- Fe (δ, high-angle boundary, from groove-angle ratio and measured surface energy, 1773 K): grain-boundary energy (measured) 0.47 J/m²